Experimental results

[experimental] Na2.5Zr2Si1.5P1.5O12 (ceramic, NaSICON, 298 to 1073 K): linear thermal expansion coefficient = 5.79 10⁻⁶/K